Values from experiment

Si0.82H0.18 (amorphous, film, a-Si:H, 18% H by SIMS, sputtered, optical transmission) was studied experimentally, and its optical gap equals 1.79 eV. As measured, ZnO (film, direct, 5% Al-doped, grown in O2, vacuum annealed, Tauc plot) is found to have an optical gap of 3.31 eV. Cs2Au2Br6 (I4/mmm, distorted perovskite, optical reflectivity) was studied experimentally, and its optical gap equals 1.6 eV. Fe10Ti10O35 was studied experimentally, and its optical gap equals 2.5 eV. As measured, CeRu4As12 (filled skutterudite, optical) is found to have an optical gap of 0.1 eV. As measured, In2S3 (film, β, direct, chemical bath film annealed in nitrogen, S/In 1.43, Tauc plot) is found to have an optical gap of 2.3 eV. LiYF4 (reflection spectra) was studied experimentally, and its optical gap equals 10.7 eV. ZnO (film, wurtzite, Ga-doped (GZO), sputtered at 473 K on glass) was studied experimentally, and its optical gap equals 3.68 eV. As measured, LiF (room-temperature transmission cutoff, 298 K) is found to have an optical gap of 11.9 eV. As measured, CdSe (film, direct, polycrystalline slurry-coated film, Tauc plot from reflectance) is found to have an optical gap of 1.74 eV. ZnS (film, cubic, chemical bath deposited at pH 11.50) was studied experimentally, and its optical gap equals 3.67 eV. As measured, Fe2O3 (film, passive film on the metal, photocurrent spectroscopy) is found to have an optical gap of 1.95 eV. As measured, CuInSe2 (film, rapid thermal processed at 700 C) is found to have an optical gap of 1.0 eV. CF0.25 (fluorinated graphene, exfoliated few-layer sheets, diffuse reflectance spectroscopy) was studied experimentally, and its optical gap equals 1.8 eV. As measured, ZnO (film) is found to have an optical gap of 3.34 eV. As measured, As2S3 (amorphous, film) is found to have an optical gap of 2.54 eV.